Measured properties

compound & method & density [g/cm³] \\
\hline
KAlSi2O6 (specific gravity) & experiment & 2.47 \\